Laboratory data

formula & method & ordered moment [μB] \\
\hline
Nd2Fe17N2.4 (weighted average over sites, for Fe, 295 K) & experiment & 1.55 \\
MnGeO3 (Pbca, orthopyroxene (enstatite type), second Mn sublattice, for Mn, 4.2 K) & experiment & 4.04 \\
TbO2 (Fm-3m, for Tb) & experiment & 6.25 \\
Fe0.9Ni0.1 (polycrystal, disordered, for Ni, 298 K) & experiment & 0.94 \\
CuSeO4 (Pnma, for Cu, 7.2 K) & experiment & 0.9 \\
Cr0.99V0.01 (average moment per atom, spin density wave, for Cr, 77 K) & experiment & 0.28 \\
CoO (for Co) & experiment & 3.35 \\
Y2Fe14BH3.6 (P42/mnm, 4e site, for Fe, 10 K) & experiment & 1.8 \\